Experimental results

## Bi2Te3 (R-3m, at 580 nm, tellurobismuthite, R2 of bireflectance pair, polished section)
Measured results
reflectance: 63 %

## CaSb10O10S6 (C2/c, at 589 nm, sarabauite, R2, polished section)
Measured results
reflectance: 24 %

## Al (film, at 500 nm, evaporated film)
Measured results
reflectance: 90 %

## CuFe2S3 (at 546 nm, cubanite, approximate, in air, minimum over crystal orientations)
Measured results
reflectance: 35 %

## KBr (at 63000 nm, residual-ray band)
Measured results
reflectance: 18 %

## RhNiAs (P4/nmm, at 650 nm, zaccariniite, Cu2Sb type, R1, synthetic)
Measured results
reflectance: 58 %

## TiO2 (at 589 nm, rutile, minimum of anisotropic reflectance)
Measured results
reflectance: 20 %

## KLiSO4 (at 22000 nm, along c)
Measured results
reflectance: 15 %

## Co (at 3060 nm)
Measured results
reflectance: 77 %

## Ag (film, at 1500 nm, freshly evaporated opaque film)
Measured results
reflectance: 99 %

## Pt (at 1600 nm)
Measured results
reflectance: 78 %

## C (Fd-3m, at 2500 nm, diamond)
Measured results
reflectance: 17 %